{"formula": "Fe2O3 (low-temperature limit, from T^3 law, calorimetric)", "source": "lab-measured", "Debye temperature [K]": 660}